Reported measurements

Experiments find that CuFe(SO4)2(OH)(H2O)4 (P21/m, at 589 nm, guildite, middle principal value) has a refractive index of 1.63. Experiment gives ZnS (at 10600 nm, wurtzite, in the basal plane, 293 K) a refractive index of 2.213. Experiment gives Na3MgCl(CO3)2 (Fd-3, at 671 nm, northupite, Li line, natural crystals) a refractive index of 1.5117. Experiment gives NaF (at 486 nm, villiaumite) a refractive index of 1.3285. Experiment gives Ca3Be2(PO4)2(PO3OH)2(H2O)4 (P-1, at 589 nm, parafransoletite, middle principal value) a refractive index of 1.564. Experiment gives Y2Si2O7 (at 589 nm, greatest principal value) a refractive index of 1.744. Experiment gives KOH (at 589 nm, greatest principal value) a refractive index of 1.497. Experiment gives CaAl2(SiO4)2 (at 589 nm, least principal value) a refractive index of 1.575.